Values from experiment

| formula | unit cell, measured |
|---|---|
| La5S7 (P4bm, β'-La2S3, quenched high-pressure form) | a = 11.44 Å, c = 5.28 Å |
| MoC (P63/mmc, hexagonal, ABCACB Mo stacking) | a = 3.01 Å, c = 14.61 Å |
| Mn1.08Bi (quenched high-temperature phase, orthorhombic cell) | a = 4.344 Å, b = 7.505 Å, c = 5.959 Å |
| EuBa2Cu3O7 (polycrystal, oxygen deficiency delta not determined, 300 K) | c = 11.722 Å |
| K2FeF5 (298 K) | a = 7.406 Å |
| Na2Pb6Nd2(AsO4)6Cl2 (P63/m, powder, apatite-type) | a = 10.08 Å, c = 7.21 Å |
| Mo3Si (Pm-3n, Cr3Si type) | a = 4.893 Å |
| NdN (Fm-3m) | a = 5.141 Å |
| CsTa3O8 (R-3m) | a = 7.473 Å, c = 42.78 Å |
| ZnSO4(H2O) (kieserite type, A2/a setting) | a = 7.566 Å, b = 7.586 Å, c = 6.954 Å |
| CuTm5Pb3Se11 (orthorhombic) | a = 4.058 Å, b = 13.429 Å |
| FeCr2Se4 (monoclinic, NiAs-related) | b = 3.62 Å |
| K2Ti4O9 | a = 18.25 Å, b = 3.79 Å, c = 12.01 Å |
| Co(NH3)6I2 (Fm-3m, K2PtCl6 type) | a = 10.9 Å |
| MnTe2 (Pa-3, C2 (pyrite type)) | a = 6.94 Å |
| Ca(Ni0.5Re0.5)O3 (perovskite type, orthorhombic) | a = 5.45 Å, b = 7.67 Å, c = 5.55 Å |
| Ba4Fe2S7.333 (triclinic P cell) | a = 9.002 Å, b = 6.709 Å, c = 12.861 Å |
| FeZn13 (ζ, monoclinic) | b = 7.61 Å, c = 5.1 Å |
| CdTiO3 (orthorhombic perovskite, pseudo-monoclinic perovskite subcell, a = b, not the orthorhombic cell, 293 K) | a = 3.791 Å |
| ThOs4B4 (P42/n, NdCo4B4 type) | a = 7.579 Å, c = 3.999 Å |
| HfSe2 (P-3m1, CdI2 type) | c = 6.159 Å |
| RhAsTe (pyrite-type derivative, 298 K) | a = 6.165 Å |
| Pu (Im-3m, ε, bcc) | a = 3.638 Å |
| Ga3Zr (I4/mmm, D022) | a = 3.971 Å |